Q: What unit cell has been measured for PrY3S6 (monoclinic, unique axis c (gamma angle given))?
A: a = 11.01 Å, b = 11.3 Å, c = 4 Å.

Q: What unit cell has been measured for Si (Fd-3m, diamond)?
A: a = 5.43 Å.

Task: give the experimental result for SiO2 (coesite).
Answer: unit cell a = 7.14 Å, b = 12.37 Å, c = 7.17 Å

Task: give the experimental result for PI3 (P63, hexagonal).
Answer: unit cell a = 7.11 Å, c = 7.27 Å

Task: give the experimental result for UAlNi (P-62m, Fe2P type).
Answer: unit cell c = 4 Å

Q: What unit cell has been measured for Na6(SO4)2ClF (Fm-3m, H5_8 type)?
A: a = 10.1 Å.

Q: What unit cell has been measured for Zn0.972Cd0.005Mn0.023S (F-43m, zincblende)?
A: a = 5.4 Å.

Task: give the experimental result for Ca10(PO4)6(OH)2 (P63/m, hydroxyapatite).
Answer: unit cell a = 9.42 Å, c = 6.88 Å

Task: give the experimental result for Ru11B8.
Answer: unit cell a = 11.61 Å, b = 11.34 Å

Q: What unit cell has been measured for Mn3Pt (Pm-3m, γ', ordered Cu3Au type)?
A: a = 3.83 Å.

Task: give the experimental result for Mo2C (cph (L'_3)).
Answer: unit cell a = 3 Å

Q: What unit cell has been measured for KO2 (C11a type, tetragonal, face-centred tetragonal cell setting)?
A: a = 5.72 Å.

Task: give the experimental result for NbSi2 (hexagonal).
Answer: unit cell a = 4.8 Å

Task: give the experimental result for SrRuO3 (film, perovskite, out-of-plane, pseudocubic, film on MgO(100)).
Answer: unit cell a = 3.93 Å

Q: What unit cell has been measured for Cs6Mo24S26 (R-3)?
A: a = 9.35 Å, c = 50.59 Å.

Task: give the experimental result for Pb5(SeO4)2(TeO4)(CO3) (orthorhombic, 100 K).
Answer: unit cell a = 5.51 Å, b = 14.6 Å, c = 17.86 Å

Task: give the experimental result for Ni2MnGa (martensite, pseudo-tetragonal fct, pseudo-tetragonal fct cell, 4.2 K).
Answer: unit cell a = 5.92 Å, c = 5.57 Å

Task: give the experimental result for W2P (hexagonal).
Answer: unit cell a = 6.18 Å, c = 6.78 Å

Task: give the experimental result for ZnP2 (β, monoclinic, 300 K).
Answer: unit cell a = 8.85 Å, b = 7.29 Å, c = 7.56 Å

Task: give the experimental result for GdIn3 (Pm-3m, AuCu3 type).
Answer: unit cell a = 4.61 Å

Q: What unit cell has been measured for RbCl?
A: a = 6.6 Å.

Q: What unit cell has been measured for GaSe?
A: a = 3.75 Å, c = 15.91 Å.

Task: give the experimental result for Fe0.92O (wustite).
Answer: unit cell a = 4.29 Å

Q: What unit cell has been measured for CdI2 (P-3m1, CdI2 type)?
A: a = 4.24 Å.

Task: give the experimental result for BaBiTe3.
Answer: unit cell a = 18.09 Å, b = 16.94 Å, c = 4.64 Å

Q: What unit cell has been measured for Ca2SiO4 (powder, γ)?
A: c = 6.78 Å.

Q: What unit cell has been measured for BaLi2P2O7?
A: a = 7.08 Å, b = 12.16 Å, c = 13.86 Å.

Task: give the experimental result for Gd2B5 (monoclinic).
Answer: unit cell a = 7.18 Å, b = 7.19 Å, c = 7.2 Å

Task: give the experimental result for Ni5O10H9 (4Ni(OH)2·NiOOH, hexagonal).
Answer: unit cell a = 3.07 Å, c = 23.2 Å

Q: What unit cell has been measured for Ba10(VO4)6F2 (P63/m, apatite)?
A: a = 10.42 Å, c = 7.85 Å.

Task: give the experimental result for Mn6Ni16Si7 (Fm-3m, Th6Mn23 type (G phase)).
Answer: unit cell a = 11.15 Å

Q: What unit cell has been measured for Co0.95Pd0.05Te0.05Sb3 (Im-3, skutterudite)?
A: a = 9.05 Å.